formula, source, electronic permittivity
"ZnS (F-43m, zincblende)", lab-measured, 5.15
"TiO2 (P42/mnm, rutile, square of refractive index)", lab-measured, 7.3
BiTeI (in the basal plane), lab-measured, 19
"CdTe (F-43m, zincblende)", lab-measured, 7.25
AgCl, lab-measured, 4.04
LiBr (from n squared), lab-measured, 3.2
"SnTe (5e+19 carriers per cm³, p-type, 300 K)", lab-measured, 50
ZnS, lab-measured, 5.17